## ZnI2 (298 K)
Experimental results
standard entropy: 161.5 J/(mol K)

## NH4HCO3 (298 K)
Experimental results
standard entropy: 121 J/(mol K)

## RbClO4 (298 K)
Experimental results
standard entropy: 161.1 J/(mol K)

## CoTiO3 (298 K)
Experimental results
standard entropy: 96.9 J/(mol K)

## Mg2SiO4 (298.15 K)
Experimental results
standard entropy: 95.14 J/(mol K)

## P (white (yellow) phosphorus, 298.15 K)
Experimental results
standard entropy: 41.1 J/(mol K)

## RbF (298 K)
Experimental results
standard entropy: 75 J/(mol K)

## CuO (tenorite, 298 K)
Experimental results
standard entropy: 43 J/(mol K)

## SrSO4 (Pnma, celestite, 298.15 K)
Experimental results
standard entropy: 121.75 J/(mol K)

## Al2O3(H2O) (diaspore, 298 K)
Experimental results
standard entropy: 70.67 J/(mol K)

## Na2B4O7(H2O)10 (borax, 298 K)
Experimental results
standard entropy: 586 J/(mol K)

## C (Fd-3m, diamond, 298.15 K)
Experimental results
standard entropy: 2.438 J/(mol K)

## UB2 (298 K)
Experimental results
standard entropy: 55.52 J/(mol K)

## Ti3O5 (α, 298 K)
Experimental results
standard entropy: 129.5 J/(mol K)

## As2S3 (orpiment, 298 K)
Experimental results
standard entropy: 163.18 J/(mol K)

## NbSi2 (298 K)
Experimental results
standard entropy: 69.873 J/(mol K)

## K2Al2Si2O8 (298 K)
Experimental results
standard entropy: 266.1 J/(mol K)

## LaBr3 (298 K)
Experimental results
standard entropy: 177.82 J/(mol K)

## RbCl (298 K)
Experimental results
standard entropy: 96.2 J/(mol K)

## BaSe (298 K)
Experimental results
standard entropy: 89.6 J/(mol K)

## OsS2 (Pa-3, cubic, 298 K)
Experimental results
standard entropy: 54.39 J/(mol K)

## NaI (298 K)
Experimental results
standard entropy: 99 J/(mol K)

## CsBr (cubic)
Experimental results
standard entropy: 117 J/(mol K)

## Bi2S3 (bismuthinite, 298 K)
Experimental results
standard entropy: 200.4 J/(mol K)